Laboratory data

Measurements on Si3N4 (ceramic) yield a longitudinal speed of sound of 10607 m/s. Measurements on Ag (fcc) yield a longitudinal speed of sound of 3636 m/s. By experiment, one obtains for Au (hard-drawn, 293 K) a longitudinal speed of sound of 3240 m/s. Measurements on LiNbO3 (quasi-longitudinal, piezoelectrically stiffened, along Y+36° cut normal) yield a longitudinal speed of sound of 7340 m/s. Measurements on FeS2 (Pa-3, pyrite, average velocity for the mineral) yield a longitudinal speed of sound of 8000 m/s. Measurements on LaB6 (along [001], 300 K) yield a longitudinal speed of sound of 9793 m/s. Measurements on Ti yield a longitudinal speed of sound of 6071 m/s. By experiment, one obtains for Ge (along [110], 298 K) a longitudinal speed of sound of 5400 m/s. Measurements on Zn4Si2O7(OH)2(H2O) (hemimorphite, near a-b plane; along = direction cosines, along [-0.462,-0.886,0.031], 298 K) yield a longitudinal speed of sound of 6287 m/s. Measurements on Si yield a longitudinal speed of sound of 8430 m/s. By experiment, one obtains for Dy (P63/mmc, hcp) a longitudinal speed of sound of 3000 m/s. Measurements on Cr (polycrystal, bcc) yield a longitudinal speed of sound of 6622 m/s.